Pb8Al4(Si8O20)(SO4)2(CO3)4(OH)8 (kegelite, monoclinic) by measurement -> unit cell a = 21.04 Å, b = 15.55 Å, c = 8.986 Å
BaSnF6 (R-3, KOsF6 type) by measurement -> unit cell a = 7.428 Å, c = 7.418 Å
CuAsS (lautite) by measurement -> unit cell a = 5.47 Å, b = 11.47 Å, c = 3.78 Å
Se (hexagonal, selenium structure) by measurement -> unit cell a = 4.34 Å, c = 4.95 Å
Na0.44MnO2 (orthorhombic tunnel structure) by measurement -> unit cell a = 9.102 Å, b = 26.34 Å, c = 2.83 Å
InGaFeO4 (R-3m, (1,1)-type) by measurement -> unit cell a = 3.313 Å, c = 26.17 Å
KUF5 (KUF5 type) by measurement -> unit cell a = 15.15 Å, c = 10.39 Å
NaN3 (R-3m, NaHF2 type, hexagonal axes) by measurement -> unit cell a = 3.63 Å, c = 15.2 Å
Cu1.79S (digenite, cubic (deformed fluorite)) by measurement -> unit cell a = 5.569 Å
H2O (Fd-3m, ice Ic, 143 K) by measurement -> unit cell a = 6.35 Å
HgBa2CaCu2O6 (P4/mmm, Hg-1212) by measurement -> unit cell a = 3.86 Å, c = 12.6 Å
AlN (P63mc, wurtzite, unstrained) by measurement -> unit cell a = 3.112 Å, c = 4.981 Å
SiO2 (P41212, cristobalite (tetragonal)) by measurement -> unit cell a = 4.979 Å
La (hexagonal close-packed) by measurement -> unit cell a = 3.75 Å
SiO2 (tridymite (low, orthorhombic)) by measurement -> unit cell a = 9.88 Å, b = 17.1 Å, c = 16.3 Å
Na2Al2Si3O10(H2O)2 (tetranatrolite, natural, minor Ca and K) by measurement -> unit cell a = 13.098 Å, c = 6.635 Å
PbAl3(PO4)2(OH)5(H2O) (plumbogummite) by measurement -> unit cell c = 16.784 Å
Mg3AlN3 (hexagonal) by measurement -> unit cell a = 3.368 Å, c = 25.5 Å
Ni3Sn (P63/mmc, LT, Mg3Cd type) by measurement -> unit cell c = 4.248 Å
Pd3Sn2 (P63/mmc, partially filled NiAs type (B8), alloy with 40 at.% Sn) by measurement -> unit cell a = 4.399 Å
Sr10(PO4)6F2 (hexagonal, along c) by measurement -> unit cell c = 7.289 Å
GaN (film, 2 um film on sapphire (0001), under thermal stress) by measurement -> unit cell a = 3.182 Å
Na (Im-3m, bcc, 293 K) by measurement -> unit cell a = 4.281 Å
Li6AmO6 (R-3, hexagonal) by measurement -> unit cell a = 5.174 Å, c = 14.59 Å